compound	isomer shift (measured) [mm/s]
Mo (against 310 stainless steel; dilute Fe solute in host, for Fe, 298 K)	-0.01
SnBr2 (relative to SnO2, for Sn)	3.93
NaSn(OH)3 (relative to alpha-Sn, for Sn)	0.6
NpF3 (relative to NpO2, for Np)	41
AuCN (relative to Au/Pt source at 4.2 K, for Au, 4.2 K)	2.11
Fe2O3 (R-3c, powder, hematite, relative to alpha-Fe; bulk-particle sextet, calcined natural limonite, for Fe, 298 K)	0.322
Fe3O4 (magnetite, relative to alpha-Fe; site with 454 kG field, for Fe, 298 K)	0.63
GdCl3(H2O)6 (155Gd 86.52 keV, against 155Eu in Sm2Sn2O7 source at 4.2 K, for Gd, 4.2 K)	0.05